Laboratory data

Ca2(BN2)H (orthorhombic, calculated from X-ray cell) | experimental | density 2.365 g/cm³
Al2O3 (R-3c, corundum, synthetic ruby) | experimental | density 4 g/cm³
Mn3O4 (I41/amd, hausmannite, artificial oxide, specific gravity) | experimental | density 4.8 g/cm³
Pt5Al21 | experimental | density 5.7 g/cm³
K2Zr2O5 (Pnna, β) | experimental | density 4.08 g/cm³
Ca2SiO4(H2O) (hillebrandite) | experimental | density 2.7 g/cm³
Hg (solid, 195 K) | experimental | density 14.393 g/cm³
La2C3 (body-centred cubic) | experimental | density 6.079 g/cm³
PI3 (78 K) | experimental | density 4.385 g/cm³
K2Ca2Mg(SO4)4(H2O)2 | experimental | density 2.775 g/cm³
Ta2Be17 (rhombohedral) | experimental | density 5.05 g/cm³
NbSn2 | experimental | density 8.08 g/cm³
(NH4)2SO4 (298 K) | experimental | density 1.76 g/cm³
CaTa4O11 (P6322, directly measured density) | experimental | density 7.58 g/cm³
Ag0.51Dy3GeS7 (hexagonal, calculated from X-ray cell) | experimental | density 5.795 g/cm³
CoS2 (Pa-3) | experimental | density 4.732 g/cm³